Experimental results

ZnO (film, at 10 kHz, c-axis-oriented sputtered film, O:Zn 0.93, along c) | experimental | static permittivity 13
SrSO4 (celestite, radio frequencies, natural mineral, along a) | experimental | static permittivity 7.6
SiO2 (quartz, unclamped, along a) | experimental | static permittivity 4.5
AlN | experimental | static permittivity 8.5
NaNO2 (at 0.5 MHz, along c, 298 K) | experimental | static permittivity 7.8
NaCl (10^2 to 10^10 Hz, 298 K) | experimental | static permittivity 5.9
ZnS (zincblende) | experimental | static permittivity 8.3
NiWO4 (epsilon33 component, 5-500 kHz, 298 K) | experimental | static permittivity 20